Measured properties

- Nd2Fe12Si2BH1.9 (P42/mnm, 4c site, for Fe, 2 K): ordered moment (lab-measured) 2.4 μB